Laboratory data

[lab-measured] ReSi: melting point = 1820 °C